Laboratory data

Q: What optical gap has been measured for Al0.71W0.29O1.935 (amorphous, film, metal ratio given, oxygen content from full oxidation)?
A: 3.95 eV.

Q: What optical gap has been measured for TiO2 (film, undoped, plasma immersion ion implantation and deposition)?
A: 3.2 eV.

Task: give the experimental result for Ti0.994Ta0.006O1.977N0.023 (I41/amd, film, anatase, sputtered).
Answer: optical gap 3.07 eV

Q: What optical gap has been measured for ZnO (film, undoped)?
A: 3.27 eV.

Q: What optical gap has been measured for As27(Se2Te)11 (amorphous, photon energy where absorption coefficient is about 8 cm-1, optical transmission, 298 K)?
A: 1.02 eV.

Q: What optical gap has been measured for Ca0.4Bi0.4MoO4 (ceramic, indirect, diffuse reflectance Tauc plot)?
A: 3.17 eV.

Task: give the experimental result for Si (amorphous, film, unhydrogenated).
Answer: optical gap 1.4 eV

Task: give the experimental result for Ga2Se3 (F-43m, sphalerite, 300 K).
Answer: optical gap 1.9 eV

Task: give the experimental result for P (black phosphorus (phosphorene), four layers thick, from PL peak position, photoluminescence).
Answer: optical gap 0.84 eV

Q: What optical gap has been measured for ZnS (coarse-grained, optical absorption)?
A: 3.7 eV.

Q: What optical gap has been measured for CdS (film, In-coated film annealed in air at 300 C, In diffused in, optical absorption derivative)?
A: 2.51 eV.

Task: give the experimental result for ZnO (P63mc, film, wurtzite, direct, on glass substrate, optical transmission).
Answer: optical gap 3.21 eV